Measured properties

Q: What band gap has been measured for C (Fd-3m, film, diamond, CVD diamond, CVD)?
A: 5.5 eV.

Task: give the experimental result for GaP (indirect, optical absorption, 298 K).
Answer: band gap 2.2 eV